The bandgap is 3.0 eV for LiBi4Nb3O14 and 1.8 eV for ZnBi2O6.